Measured properties

Experiment gives Zn (P63/mmc, hcp) a melting point of 419 °C.